Values from experiment

## MnCr2S4 (Fd-3m, film, spinel)
Measured results
unit cell: a = 10.12 Å